Experimental results

formula	Debye temperature (measured) [K]
Rh (fit at T near theta/2, calorimetric)	350
Xe (solid, from low-temperature heat capacity, calorimetric)	64
Tl2GeTe3 (Tl2SnTe3 type)	85
MgSiO3 (enstatite, elastic, 298 K)	734
Ni75Al25 (Pm-3m, Cu3Au type, from fit over 10 to 15 K, calorimetric)	467
Ag (mean value fitted over the temperature range, calorimetric, 35 to 873 K)	215
Al (Bloch-Grüneisen fit, high-temperature value (theta/3 to theta), resistivity)	395
Sn (from specific heat at moderately high temperatures, calorimetric)	165
Ca (Fm-3m, fcc, from specific heat between θ/2 and θ, calorimetric)	210
SiC (adamantine)	1180
La2Se3 (I-43d, Th3P4-defect structure)	240
Ga (orthorhombic, for T near half the Debye temperature, calorimetric)	240